| composition | microindentation hardness [kgf/mm²], measured |
|---|---|
| MoC (50-200 g load) | 1800 |
| VC (fcc) | 2950 |
| CrN (fcc, 50 g load) | 1090 |
| NbC0.76 (load 50 g) | 2560 |